Reported measurements

P (orthorhombic) | experimental | unit cell a = 3.32 Å, b = 4.39 Å, c = 10.52 Å
Ca2MgSi2O7 (akermanite (melilite type)) | experimental | unit cell a = 7.843 Å, c = 5.01 Å
NH4CaGa(OH)6Mo6O18(H2O)10 (powder, orthorhombic) | experimental | unit cell a = 18.15 Å, b = 15.16 Å, c = 9.63 Å
Dy2S3 (α (orthorhombic)) | experimental | unit cell a = 7.279 Å, c = 3.878 Å
LiNi0.8Co0.08Mn0.1Fe0.02O2 (R-3m, powder, α-NaFeO2 type) | experimental | unit cell a = 2.878 Å, c = 14.215 Å
NdCrB4 (298 K) | experimental | unit cell a = 6.025 Å, b = 11.69 Å, c = 3.547 Å
K2UF6 (P321, β2, hexagonal) | experimental | unit cell a = 6.53 Å, c = 4.04 Å
Hg2Br2 (tetragonal) | experimental | unit cell a = 4.65 Å, c = 11.1 Å
Ta2N (P63/mmc, hexagonal) | experimental | unit cell a = 3.06 Å, c = 4.96 Å
Pd25Ga4.5As4.5 (hexagonal) | experimental | unit cell a = 7.368 Å, c = 10.603 Å
ZnS (F-43m, zincblende) | experimental | unit cell a = 5.413 Å
Co(NH3)6I3 (Fm-3m) | experimental | unit cell a = 10.902 Å
CaHAsO4(H2O) (haidingerite) | experimental | unit cell a = 6.904 Å, b = 16.161 Å, c = 7.935 Å
Ga2Te3 | experimental | unit cell a = 5.87 Å
Pb28As15S50Cl (tsugaruite, orthorhombic, setting with a < b < c) | experimental | unit cell a = 8.077 Å, b = 15.177 Å, c = 38.129 Å
Hg0.7Pb0.3Ba2Ca2Cu3O8 (P4/mmm, tetragonal) | experimental | unit cell a = 3.843 Å, c = 15.824 Å